Laboratory data

compound	elastic constant C13 (experimental) [GPa]
Bi (adiabatic, 298 K)	25